Experimental results

composition, source, unit cell
H3PO3 (orthorhombic), experimental, a = 7.257 Å
HgF2 (cubic), experimental, a = 5.551 Å
PbSnS2 (SnS type), experimental, "a = 4.05 Å, b = 4.29 Å, c = 11.35 Å"
"CePaO4 (Fm-3m, fluorite type)", experimental, a = 5.455 Å
"La2Zr2O7 (Fd-3m, pyrochlore)", experimental, a = 10.786 Å
Cu5Pb2(UO2)2(SeO3)6(OH)6(H2O)2 (demesmaekerite), experimental, "a = 11.955 Å, b = 10.039 Å, c = 5.639 Å"
"ZnS (P63mc, 6H)", experimental, "a = 3.821 Å, c = 18.73 Å"
CuGaSiSe4 (tetragonal), experimental, c = 10.721 Å
"MnB2 (P6/mmm, AlB2 type)", experimental, "a = 3.007 Å, c = 3.037 Å"
H0.33V0.33W0.67O3 (hexagonal WO3 type), experimental, "a = 7.25 Å, c = 3.87 Å"
"TmBi (Fm-3m, NaCl type)", experimental, a = 6.188 Å
Cr5O12, experimental, a = 12.04 Å
AlOBr (AlOCl type), experimental, "a = 6.73 Å, b = 10.02 Å, c = 4.92 Å"
Pb2SiS4 (monoclinic), experimental, b = 6.65 Å
"InAlCuO4 (R-3m, YbFe2O4 type)", experimental, a = 3.308 Å
"CeMg2 (Fd-3m, Cu2Mg type (C15), phase listed for 615-750 C)", experimental, a = 8.68 Å
AlPO4(H2O)2 (variscite), experimental, "a = 9.87 Å, b = 9.57 Å, c = 8.52 Å"
Pb2Sb2S5 (monoclinic), experimental, c = 20.78 Å
"Ce2S3 (I-43d, Th3P4 type)", experimental, a = 8.617 Å
Ba2SnSi2O7S (tetragonal), experimental, c = 5.484 Å
"LiHg3 (P63/mmc, D0_19)", experimental, "a = 6.24 Å, c = 4.794 Å"
"BaCuSi4O10 (powder, Han blue, tetragonal, particles in ancient glass bead)", experimental, "a = 7.44 Å, c = 16.13 Å"
(NH4)3W2Cl9, experimental, "a = 7.16 Å, c = 16.17 Å"
Li8Al6Si6O24Cl2 (sodalite), experimental, a = 8.444 Å